Measurements on MgO (300 K) yield a pressure derivative of the bulk modulus of 3.8.
By experiment, one obtains for AgCl (cerargyrite) a pressure derivative of the bulk modulus of 6.